Reported measurements

composition, source, saturation moment per atom [μB]
"Fe3O4 (Fd-3m, spinel, just above Verwey transition, 116 K)", lab-measured, 0.56
Gd2Co7B3 (P6/mmm), lab-measured, 0.69
"Mg1.1Fe1.8Sn0.1O4 (Fd-3m, spinel, quenched from 900 C)", lab-measured, 0.27
"CoS2 (Pa-3, pyrite)", lab-measured, 0.29